Q: What heat capacity has been measured for AlCl3(NH3)6 (251 to 288 K)?
A: 395 J/(mol K).

Q: What heat capacity has been measured for CaCO3 (Pnma, aragonite, 298.15 K)?
A: 81.75 J/(mol K).

Task: give the experimental result for BaSO4 (Pnma, powder, barite).
Answer: heat capacity 109 J/(mol K)

Task: give the experimental result for PbBr2 (298 K).
Answer: heat capacity 80.12 J/(mol K)

Q: What heat capacity has been measured for Nb (298 K)?
A: 25.8 J/(mol K).

Q: What heat capacity has been measured for Sb (Regnault 1840s value)?
A: 25.86 J/(mol K).

Task: give the experimental result for CaFe2O4 (300 K).
Answer: heat capacity 153 J/(mol K)

Q: What heat capacity has been measured for UO2 (ceramic, 293 K)?
A: 63.39 J/(mol K).

Task: give the experimental result for Mg3Si2O5(OH)4 (chrysotile, 298.15 K).
Answer: heat capacity 274.05 J/(mol K)

Q: What heat capacity has been measured for Si (298 K)?
A: 20.179 J/(mol K).

Task: give the experimental result for Zn (298 K).
Answer: heat capacity 25.6 J/(mol K)

Q: What heat capacity has been measured for PbO (red, 298 K)?
A: 45.85 J/(mol K).

Q: What heat capacity has been measured for CeN (298 K)?
A: 46.4 J/(mol K).

Q: What heat capacity has been measured for CaO (298 K)?
A: 42 J/(mol K).

Task: give the experimental result for In (face-centered tetragonal, 298 K).
Answer: heat capacity 26.8 J/(mol K)

Task: give the experimental result for TiC (298.15 K).
Answer: heat capacity 34.3 J/(mol K)